PbVO₂(SeO₃)F is a semiconductor with a band gap of approximately 2.69 eV.

V₃Pb has a band gap of 0 eV. It is a metal.

It takes 2.39 eV to lift an electron across the band gap of Pb₂V₂Se₂O₁₁.

V₃AsN is a metallic conductor, and has no band gap.